Reported measurements

composition, source, resistivity [μΩ cm]
"Fe7.8Co39Ni31.2Si6B16 (amorphous, melt-spun wire)", measured, 132
"Au (electrical conductivity, 298 K)", measured, 2.17
Cu0.2562Au0.7438 (400 K), measured, 11.72
Fe, measured, 8.7
Mo (1773 K), measured, 43
"Re (ideal, residual resistivity subtracted, 295 K)", measured, 18.6
"YBa2Cu3O7 (positive temperature coefficient, along c, 300 K)", measured, 5000
"Cu0.228Pd0.772 (polycrystal, 293 K)", measured, 36.99
"NbN0.90 (porous sample, corrected for porosity, 77 K)", measured, 78.3
"CrN (Fm-3m, rock salt)", measured, 640
NbC (before irradiation), measured, 50
"Al (printed as conductivity, 273 K)", measured, 2.5
"Cd (residual resistivity subtracted, 295 K)", measured, 7.3
"Zn (commercial purity, typical)", measured, 6
"Dy (polycrystal, α, 298 K)", measured, 92.6
Pt, measured, 10.4
"Cs (bcc, 273 K)", measured, 19
"Ti (hexagonal, electrical conductivity, 300 K)", measured, 40
"IrSi3 (bulk material, depends strongly on preparation)", measured, 400
"Cu0.284Ni0.716 (30 wt% Cu, 293 K)", measured, 41.79
"Nb (ideal, residual resistivity subtracted, 273 K)", measured, 13.5
"Mo (typical value, 298 K)", measured, 5.2
"Cd (along c, 293 K)", measured, 8.24
"Au0.982Ag0.018 (99 wt% Au, 300 K)", measured, 2.8